compound & method & saturation moment per atom [μB] \\
\hline
Fe & experiment & 2.218 \\
Na5Fe2CoF14 (chiolite type) & experiment & 0.197 \\
Fe (bulk) & experiment & 2.2 \\
Fe2.875Cr0.125Al0.5Si0.5 (powder, total moment from refined site moments, 10 K) & experiment & 1.27 \\
Mn2Sb (absolute saturation, 0 K) & experiment & 0.627 \\
ErCo2H3.5 (Fd-3m, MgCu2 type) & experiment & 0.669 \\
MnFe1.75Cr0.25O4 (spinel) & experiment & 0.469 \\
NdPt2 & experiment & 0.703 \\